[measured] UN (Fm-3m, NaCl type, 298 K): standard entropy = 15 cal/(mol K)
[measured] CaAl2SiO6 (Ca-Al pyroxene): standard entropy = 35 cal/(mol K)
[measured] AlO(OH) (Pnma, diaspore, 298.15 K): standard entropy = 8.4 cal/(mol K)
[measured] PrO2 (298 K): standard entropy = 19 cal/(mol K)
[measured] FeO (nominal composition, nonstoichiometric oxide, 298 K): standard entropy = 14 cal/(mol K)
[measured] Fe3O4 (298 K): standard entropy = 36 cal/(mol K)
[measured] Se (hexagonal, 298 K): standard entropy = 10 cal/(mol K)
[measured] Dy2O3 (298 K): standard entropy = 36 cal/(mol K)
[measured] Hg2Br2 (298 K): standard entropy = 51 cal/(mol K)
[measured] SeCl4 (298 K): standard entropy = 46 cal/(mol K)
[measured] Ir (298 K): standard entropy = 8.5 cal/(mol K)
[measured] NaF (298 K): standard entropy = 12 cal/(mol K)